Measurements on Mn (from specific heat at very low temperatures, calorimetric) yield a Debye temperature of 450 K.
By experiment, one obtains for Y3Fe5O12 a Debye temperature of 510 K.
By experiment, one obtains for FeS2 (elastic) a Debye temperature of 696 K.
By experiment, one obtains for Sn (tetragonal, measured at about half the Debye temperature) a Debye temperature of 140 K.
By experiment, one obtains for O2 (solid, from data near half the Debye temperature, calorimetric) a Debye temperature of 90 K.
By experiment, one obtains for CsCl (Pm-3m, CsCl type, Hill average from single-crystal constants, elastic, 286 K) a Debye temperature of 161.3 K.
By experiment, one obtains for ZnO a Debye temperature of 415 K.
Measurements on Sb2Te3 (rhombohedral) yield a Debye temperature of 200 K.
By experiment, one obtains for Be (limit as T approaches 0 K) a Debye temperature of 1440 K.
By experiment, one obtains for Na (representative value) a Debye temperature of 159 K.
By experiment, one obtains for Ge (calorimetric, 0 K) a Debye temperature of 378 K.
Measurements on LiF (calorimetric) yield a Debye temperature of 732 K.
Measurements on Si (Debye fit where heat capacity is half the Dulong-Petit value, calorimetric) yield a Debye temperature of 625 K.
Measurements on MgBaF4 (orthorhombic, from room-temperature elastic constants, Hill average, elastic, 293 K) yield a Debye temperature of 367.4 K.
By experiment, one obtains for BiLa (Fm-3m, NaCl type, extrapolated to 0 K, calorimetric) a Debye temperature of 179 K.
By experiment, one obtains for Mo (limit at 0 K, elastic) a Debye temperature of 474 K.